What is the band gap of Ni₃ZnN? It has none, as it is a metal. UNiGa is a metal (Eg = 0 eV).